{"formula": "Na3AsS3 (P213)", "source": "lab-measured", "density [g/cm³]": 2.5}
{"formula": "Au2O3", "source": "lab-measured", "density [g/cm³]": 11}
{"formula": "Ti (alpha, hexagonal, commercially pure)", "source": "lab-measured", "density [g/cm³]": 4.5}
{"formula": "CaSiO3 (α, pseudowollastonite)", "source": "lab-measured", "density [g/cm³]": 2.9}
{"formula": "PbSnS2 (Pnma, teallite, measured specific gravity)", "source": "lab-measured", "density [g/cm³]": 6.4}
{"formula": "S (293 K)", "source": "lab-measured", "density [g/cm³]": 2.1}
{"formula": "Ce2S3 (cubic, theoretical density)", "source": "lab-measured", "density [g/cm³]": 5.2}
{"formula": "InTlSiS4 (orthorhombic, calculated from lattice parameters)", "source": "lab-measured", "density [g/cm³]": 4.3}
{"formula": "Cu (deoxidized copper, 99.9+% Cu, 293 K)", "source": "lab-measured", "density [g/cm³]": 8.9}
{"formula": "CoTiO3 (R-3, ilmenite type, 298 K)", "source": "lab-measured", "density [g/cm³]": 5}
{"formula": "Pb(ClO3)2(H2O)", "source": "lab-measured", "density [g/cm³]": 4}
{"formula": "CsReO4 (Pnma, orthorhombic H0_4)", "source": "lab-measured", "density [g/cm³]": 5}
{"formula": "Mo2B5 (hexagonal)", "source": "lab-measured", "density [g/cm³]": 7.5}
{"formula": "Pb6(AsO4)(B(AsO4)4)", "source": "lab-measured", "density [g/cm³]": 6.5}
{"formula": "Pr (α (hexagonal))", "source": "lab-measured", "density [g/cm³]": 6.8}
{"formula": "(NH4)2SO4 (303 K)", "source": "lab-measured", "density [g/cm³]": 1.8}
{"formula": "C (293 K)", "source": "lab-measured", "density [g/cm³]": 2.3}
{"formula": "ZrH2 (I4/mmm, tetragonal)", "source": "lab-measured", "density [g/cm³]": 5.6}
{"formula": "NbBe2", "source": "lab-measured", "density [g/cm³]": 5.3}
{"formula": "P4S5 (α)", "source": "lab-measured", "density [g/cm³]": 2.2}
{"formula": "Cr23C6 (cubic)", "source": "lab-measured", "density [g/cm³]": 7}
{"formula": "(NH4)2SiF6 (cryptohalite, cubic)", "source": "lab-measured", "density [g/cm³]": 2}
{"formula": "Co3S4 (linneite, cubic)", "source": "lab-measured", "density [g/cm³]": 4.9}
{"formula": "MnSi2 (tetragonal)", "source": "lab-measured", "density [g/cm³]": 5.2}
{"formula": "RbClO3 (R3m)", "source": "lab-measured", "density [g/cm³]": 3.2}
{"formula": "CdSe (F-43m, sphalerite)", "source": "lab-measured", "density [g/cm³]": 5.6}
{"formula": "Ca4Mg(AsO3OH)2(AsO4)2(H2O)4 (irhtemite, measured specific gravity)", "source": "lab-measured", "density [g/cm³]": 3.1}
{"formula": "Pb3(SeO3)2I2 (monoclinic, calculated from X-ray cell)", "source": "lab-measured", "density [g/cm³]": 6.8}
{"formula": "TbFe10Mo2 (I4/mmm, ThMn12 type, theoretical density from lattice constants)", "source": "lab-measured", "density [g/cm³]": 8.6}
{"formula": "Si (face-centred cubic)", "source": "lab-measured", "density [g/cm³]": 2.3}
{"formula": "YCl3 (monoclinic)", "source": "lab-measured", "density [g/cm³]": 2.7}
{"formula": "TaSi2", "source": "lab-measured", "density [g/cm³]": 9.1}